Laboratory data

CaCl2(H2O)6 | lab-measured | melting point 29 °C
MgCl2 | lab-measured | melting point 709 °C
SrB4O7 (congruent) | lab-measured | melting point 1020 °C
K2NaAlF6 | lab-measured | melting point 952 °C
Pb3Bi4Te9 (incongruent) | lab-measured | melting point 578 °C
Cu2HgGeS4 | lab-measured | melting point 907 °C
RbU2(PO4)3 (NZP type (β), rhombohedral) | lab-measured | melting point 1400 °C
Ni (Fm-3m, fcc) | lab-measured | melting point 1460 °C
PbTiO3 (perovskite, approximate) | lab-measured | melting point 1260 °C
Sm2O3 | lab-measured | melting point 2320 °C
TlGaCl4 | lab-measured | melting point 378 °C
Co2SiO4 (orthosilicate) | lab-measured | melting point 1420 °C
Ga4Sb6Te3 (incongruent) | lab-measured | melting point 600 °C
InP (F-43m, zincblende, under phosphorus dissociation pressure of 27 atm) | lab-measured | melting point 1060 °C
NiSi (congruent) | lab-measured | melting point 1000 °C
Zr6Si5 (congruent) | lab-measured | melting point 2220 °C
CsBF4 | lab-measured | melting point 550 °C
LiClO3 | lab-measured | melting point 128 °C
Al4SiC4 (congruent, approximate) | lab-measured | melting point 2080 °C
KF (Fm-3m, B1) | lab-measured | melting point 857 °C
MnTiO3 (hexagonal, incongruent) | lab-measured | melting point 1390 °C
Hf (β bcc) | lab-measured | melting point 2230 °C
Na2Mo2O7 | lab-measured | melting point 615 °C
Cs2O3 (cubic) | lab-measured | melting point 400 °C
Au2Ti | lab-measured | melting point 1460 °C
Sr | lab-measured | melting point 768 °C
Ag8SnSe6 (incongruent, peritectic decomposition) | lab-measured | melting point 735 °C
Be(NO3)2(H2O)3 (approximate) | lab-measured | melting point 60 °C
NbC (approximate) | lab-measured | melting point 3480 °C
Ag (99.99 wt% min purity) | lab-measured | melting point 962 °C
KNbO3 | lab-measured | melting point 1040 °C
La2O3 | lab-measured | melting point 2350 °C